Values from experiment

Task: give the experimental result for NaBr (for Na, 842 to 1033 K).
Answer: diffusion prefactor D0 0.06 cm²/s

Task: give the experimental result for Ti (polycrystal, β, low-activation-energy term of two-exponential fit, for Sn, 1223 to 1873 K).
Answer: diffusion prefactor D0 0.00038 cm²/s

Task: give the experimental result for Cu (for Ni, 968 to 1334 K).
Answer: diffusion prefactor D0 3.8 cm²/s

Task: give the experimental result for Si (low impurity concentration, for As, along [111]).
Answer: diffusion prefactor D0 68.6 cm²/s

Task: give the experimental result for Fe (α, for Fe).
Answer: diffusion prefactor D0 2.8 cm²/s

Q: What diffusion prefactor D0 has been measured for Pt (for Ag, 1473 to 1873 K)?
A: 0.13 cm²/s.

Q: What diffusion prefactor D0 has been measured for CoFe (polycrystal, γ, for Fe, 1285 to 1437 K)?
A: 1.26 cm²/s.

Q: What diffusion prefactor D0 has been measured for Cu (for Zn)?
A: 0.24 cm²/s.